Reported measurements

Al2SiO5 (at 589 nm, kyanite, middle principal value) | measured | refractive index 1.72
CuCl (F-43m, at 589 nm, sphalerite) | measured | refractive index 1.93
Al2TiO5 (at 589 nm, orthorhombic, greatest principal value) | measured | refractive index 2.04
YVO4 (Nd-doped, along c) | measured | refractive index 2.168
MgSO3(H2O)3 (Pna21, at 589 nm, middle principal value) | measured | refractive index 1.555
CuB(OH)4Cl (at 589 nm, bandylite, in the basal plane) | measured | refractive index 1.691
NaAlSi3O8 (at 589 nm, albite (cleavelandite), greatest principal value) | measured | refractive index 1.536
LiFe0.7Mn0.3PO4 (at 589 nm, triphylite, greatest principal value) | measured | refractive index 1.7
Al2SiO5 (at 589 nm, kyanite, natural gem, greatest principal value) | measured | refractive index 1.732
CsI (at 1000 nm, 293 K) | measured | refractive index 1.7576
SiO2 (at 589 nm, β-quartz (low-temperature, trigonal), along c) | measured | refractive index 1.553
(NH4)4CdCl6 (R-3m, at 589 nm, along c) | measured | refractive index 1.6042
(NH4)2MnF5 (at 589 nm, least principal value) | measured | refractive index 1.452
ZnS (film, within transparency range) | measured | refractive index 2.32
ZnSe (at 540 nm, CVD material, 298 K) | measured | refractive index 2.6754
ZnSe (film, sputtered film, middle of transparent range) | measured | refractive index 2.42
Pb2Al4(CO3)4(OH)8(H2O)3 (at 589 nm, dundasite, greatest principal value) | measured | refractive index 1.75
Ba2NaNb5O15 (at 1064 nm, orthorhombic, middle principal value, 303 K) | measured | refractive index 2.261
LiRbB4O7 (at 400.5 nm, middle principal value, 298 K) | measured | refractive index 1.5528
Ag2HPO4 (at 589 nm, hexagonal, relative to air, in the basal plane) | measured | refractive index 1.8036
CuF2(H2O)2 (C2/m, at 589 nm, monoclinic, least principal value) | measured | refractive index 1.502
SrTiO3 (mid-range infrared, rounded) | measured | refractive index 2.2
Ho2O3 (film, at 500 nm, substrate at 350 C) | measured | refractive index 2
CaMoO4 (long-wavelength electronic limit n_inf, extrapolated, along c) | measured | refractive index 1.951
ZnSe (300 K) | measured | refractive index 2.3
SiO2 (C2/c, at 589 nm, coesite, greatest principal value) | measured | refractive index 1.597
Mn(UO2)2(PO4)2(H2O)8 (P21/c, at 589 nm, lehnerite, middle principal value) | measured | refractive index 1.607
CaTiSiO5 (at 589 nm, sphene, least principal value) | measured | refractive index 1.91
ZnS (F-43m, at 619.9 nm, cubic) | measured | refractive index 2.3576
Ca2FeSi2O7 (at 589 nm, middle principal value) | measured | refractive index 1.69
GaAs (at 4000 nm) | measured | refractive index 3.31
KAlSi2O6 (at 589 nm, low leucite, tetragonal, least principal value) | measured | refractive index 1.508